(NH4)2AgBi(NO2)6 (J2_1 or related) by measurement -> unit cell a = 11.1 Å
Ni23.75Co23.75Fe23.75Cr23.75Pd5 (Fm-3m, fcc, 298 K) by measurement -> unit cell a = 3.598 Å
Y6I7C2 by measurement -> unit cell a = 21.557 Å, b = 3.909 Å, c = 12.374 Å
Ca5(PO4)2SiO4 (silicocarnotite, Pmcn setting) by measurement -> unit cell a = 15.489 Å
LiRhO2 (F4132) by measurement -> unit cell a = 8.413 Å
MgSiO3 (orthorhombic perovskite, synthesized at high pressure) by measurement -> unit cell a = 4.78 Å, b = 4.93 Å, c = 6.91 Å
Ca10(SiO4)3(SO4)3F0.8Cl1.2 (powder, hexagonal) by measurement -> unit cell a = 9.577 Å, c = 6.895 Å
TiSe1.0Te1.0 by measurement -> unit cell a = 3.643 Å, c = 6.291 Å